Experiments find that Nb0.997N0.003 (Im-3m, A2) has a superconducting temperature of 9.12 K. Experiment gives Tl2Ba2CaCu1.92Co0.08O8 (ceramic, Tl-2212, nominal cations) a superconducting temperature of 94 K. Experiment gives YBa2Cu3O7 (film, c-axis film on 30 nm CeO2 buffered YSZ) a superconducting temperature of 90.6 K. Experiment gives Mo23Re23Ru30Pd11Pt14C31 (fcc) a superconducting temperature of 1.91 K. Experiment gives Bi2Sr2CaCu2O8 a superconducting temperature of 89.5 K. Experiment gives TaS1.8Se0.2 (2H, zero resistivity, nominal composition) a superconducting temperature of 2.6 K. Experiments find that Nb3Sn (Pm-3n, A15, record value) has a superconducting temperature of 18.3 K. Experiment gives ZrRuP (P-62m, hexagonal ZrRuSi type (ordered Fe2P), onset) a superconducting temperature of 13 K. Experiment gives KC8 (first stage graphite intercalation compound, approximate value) a superconducting temperature of 0.14 K. Experiment gives ErBa2Cu3O7 (orthorhombic, oxygen content 7-x) a superconducting temperature of 90.7 K. Experiments find that (V0.938Nb0.062)3Ga (Pm-3n, Cr3Si type) has a superconducting temperature of 13.5 K. Experiments find that AsPd2 has a superconducting temperature of 1.7 K. Experiment gives Nb3Al (Pm-3n, Cr3Si type, annealed) a superconducting temperature of 17.1 K. Experiment gives Tl2CaBa2Cu2O8 (Tl2122) a superconducting temperature of 110 K. Experiments find that COs2W3 (face-centred cubic (cF*)) has a superconducting temperature of 2.9 K. Experiment gives W (film, film sputtered with Kr) a superconducting temperature of 4.2 K. Experiment gives La1.94Ba0.06CuO4 (approximate) a superconducting temperature of 15 K. Experiments find that (K0.87Bi0.13)BiO3 (perovskite) has a superconducting temperature of 10.2 K. Experiments find that LaMo6S8 (Chevrel) has a superconducting temperature of 6.6 K. Experiment gives YBa1.9La0.1Cu3O7 (resistance midpoint; nominal O7) a superconducting temperature of 94 K. Experiment gives Yb3.5C60 a superconducting temperature of 6 K. Experiment gives Sn (Sn I) a superconducting temperature of 3.7 K. Experiment gives Mo (crystalline element) a superconducting temperature of 0.92 K. Experiments find that SN (polymeric (SN)n, high purity) has a superconducting temperature of 0.26 K. Experiment gives Bi (amorphous, film, deposited on cold substrate) a superconducting temperature of 6.1 K. Experiments find that Be0.957Re0.043 (Be22Re type) has a superconducting temperature of 9.62 K. Experiments find that Sn (film, evaporated film) has a superconducting temperature of 3.88 K. Experiments find that Nb3Ga (arc-melted, annealed) has a superconducting temperature of 16.1 K. Experiment gives YPd2Sn (Fm-3m, Heusler) a superconducting temperature of 4.9 K. Experiments find that Fe0.1Zr0.9 (P63/mmc, A3, solid solution) has a superconducting temperature of 1 K. Experiment gives K2CuC60 (powder, nominal composition, from Cu2+ chloride) a superconducting temperature of 14.5 K. Experiments find that Mg(B0.9806C0.0194)2 (polycrystal, zinc stearate doped tape, C content estimated from a axis, minor MgO) has a superconducting temperature of 35 K.